S (S18) was studied experimentally, and its unit cell equals a = 21.152 Å, b = 11.441 Å, c = 7.581 Å. Mn2Ga5 (Mn2Hg5 type) was studied experimentally, and its unit cell equals a = 8.803 Å, c = 2.694 Å. As measured, NiK2(PO3)4 is found to have a unit cell of a = 11.09 Å, b = 12.57 Å, c = 7.586 Å. As measured, Au0.248Cu0.752 (fcc, disordered, 300 K) is found to have a unit cell of a = 3.752 Å. As measured, Al2O3 (γ) is found to have a unit cell of a = 7.895 Å. As measured, Na5Al3F14 (P4/mnc, chiolite, 298 K) is found to have a unit cell of a = 7.014 Å, c = 10.402 Å. Ge3Li2CoO8 (ordered spinel) was studied experimentally, and its unit cell equals a = 8.204 Å. Mo2C (hexagonal) was studied experimentally, and its unit cell equals a = 3.03 Å, c = 4.74 Å. UAs (Fm-3m, NaCl type) was studied experimentally, and its unit cell equals a = 5.789 Å. As measured, Zn70.8Mg10.6Er18.6 ((Zn,Mg)4RE type, hexagonal) is found to have a unit cell of a = 14.185 Å, c = 13.957 Å. As measured, NaHSO4(H2O) (matteuccite) is found to have a unit cell of a = 7.81 Å, b = 7.82 Å, c = 8.03 Å. As measured, SrLaAlO4 is found to have a unit cell of a = 3.756 Å. AmF3 (P-3c1, powder, LaF3 type, along c) was studied experimentally, and its unit cell equals c = 7.225 Å. As measured, Sm3Co11B4 (P6/mmm, Ce3Co11B4 type, 298 K) is found to have a unit cell of c = 9.799 Å. As measured, Fe23B3C3 (Fm-3m, Cr23C6 type) is found to have a unit cell of a = 10.594 Å. Ba2TiSi2O8 (fresnoite) was studied experimentally, and its unit cell equals a = 8.52 Å, c = 5.21 Å. NbO2 (rutile) was studied experimentally, and its unit cell equals a = 4.84 Å. CoSbS (pararammelsbergite type, 298 K) was studied experimentally, and its unit cell equals b = 5.96 Å. NbC0.98 (Fm-3m, B1 (NaCl type)) was studied experimentally, and its unit cell equals a = 4.469 Å. As measured, V2O3 (R-3c, corundum) is found to have a unit cell of a = 4.951 Å. As measured, Sm0.5Zr0.5Fe10Si2 (I4/mmm, powder, ThMn12 type, nominal composition) is found to have a unit cell of a = 8.375 Å, c = 4.735 Å. Eu(AlH4)2 (orthorhombic) was studied experimentally, and its unit cell equals a = 9.1 Å, b = 5.191 Å, c = 4.274 Å. BaTiO3 (powder, tetragonal, 298 K) was studied experimentally, and its unit cell equals a = 3.995 Å, c = 4.033 Å. S (γ-S8, monoclinic, 300 K) was studied experimentally, and its unit cell equals a = 8.455 Å, b = 13.052 Å, c = 9.267 Å. Nb6Co16Si7 (Fm-3m, Mg6Cu16Si7 type) was studied experimentally, and its unit cell equals a = 11.235 Å. As measured, ThFe2Ge2 (I4/mmm, powder, ThCr2Si2 type) is found to have a unit cell of a = 4.102 Å, c = 10.166 Å. As measured, MnLu2Se4 (Fd-3m, spinel) is found to have a unit cell of a = 11.4 Å. Cs2Pd3Se4 (monoclinic, Cs2Pd3S4 type) was studied experimentally, and its unit cell equals a = 6.493 Å, b = 14.204 Å, c = 6.414 Å. As measured, ZnS (hexagonal) is found to have a unit cell of a = 3.822 Å, c = 6.259 Å. As measured, Na2NiCoF7 (orthorhombic weberite) is found to have a unit cell of a = 7.2 Å, b = 10.24 Å, c = 7.4 Å. F2 (powder, α, monoclinic, stable below 45.55 K) was studied experimentally, and its unit cell equals a = 5.5 Å, b = 3.28 Å, c = 10.01 Å. As measured, GeAs2 (orthorhombic GeAs2 type) is found to have a unit cell of a = 14.74 Å.